Values from experiment

Q: What thermal conductivity has been measured for SiC (ceramic, sintered, 773 K)?
A: 55.1 W/(m K).

Task: give the experimental result for NiO (ceramic, sintered, corrected to full density, 373 K).
Answer: thermal conductivity 12.4 W/(m K)

Task: give the experimental result for AlN (film, MOCVD films on sapphire, 3-22 um thick, 298 K).
Answer: thermal conductivity 320 W/(m K)

Task: give the experimental result for Eu (polycrystal, bcc, 500 K).
Answer: thermal conductivity 9.5 W/(m K)

Task: give the experimental result for Sn (pure, 473.15 K).
Answer: thermal conductivity 56.987 W/(m K)

Task: give the experimental result for SnSe (4e+19 carriers per cm³, total, p-type, doped with 1.5% Na, along b, 300 K).
Answer: thermal conductivity 1.65 W/(m K)

Q: What thermal conductivity has been measured for C (diamond, type I, 473 K)?
A: 300 W/(m K).

Q: What thermal conductivity has been measured for Fe (nominal value, reference material for 2-1000 K)?
A: 76 W/(m K).

Q: What thermal conductivity has been measured for Nd2Zr2O7 (Fd-3m, ceramic, pyrochlore, 973 K)?
A: 1.6 W/(m K).

Task: give the experimental result for LiF (100 K).
Answer: thermal conductivity 95 W/(m K)

Q: What thermal conductivity has been measured for ThO2 (ceramic, hot pressed, bulk density 9.58 g/cm3, 422 K)?
A: 11.2 W/(m K).

Task: give the experimental result for PtSe2 (42 nm thick flake, from Eg mode, in the basal plane).
Answer: thermal conductivity 38.9 W/(m K)

Task: give the experimental result for NaCl (halite, 273 K).
Answer: thermal conductivity 6.1 W/(m K)

Task: give the experimental result for Ag (polycrystal, as-cast).
Answer: thermal conductivity 429 W/(m K)

Q: What thermal conductivity has been measured for Mo (99.84% pure, 93 K)?
A: 174.45 W/(m K).

Q: What thermal conductivity has been measured for Al6Si2O13 (ceramic, mullite, sintered, 3-10% porosity, 373 K)?
A: 5.44 W/(m K).

Q: What thermal conductivity has been measured for AlN (ceramic, filler granules pre-sintered with Y2O3 aid)?
A: 195 W/(m K).

Q: What thermal conductivity has been measured for Fe (1500 K)?
A: 32 W/(m K).

Q: What thermal conductivity has been measured for Ag (1100 K)?
A: 369.6 W/(m K).

Task: give the experimental result for MgCl2(H2O)6 (363 K).
Answer: thermal conductivity 0.694 W/(m K)

Task: give the experimental result for BeO (373 K).
Answer: thermal conductivity 210 W/(m K)

Q: What thermal conductivity has been measured for Al2SiO4F2 (topaz, along b, 298 K)?
A: 22.3 W/(m K).

Task: give the experimental result for Ag (purest, 173 K).
Answer: thermal conductivity 419 W/(m K)

Q: What thermal conductivity has been measured for Mo (293 K)?
A: 146.6 W/(m K).